Values from experiment

## Tb2O1.8F0.2Bi (polycrystal, nominal 10% F on O site, for Tb)
Measured results
effective paramagnetic moment: 9.58 μB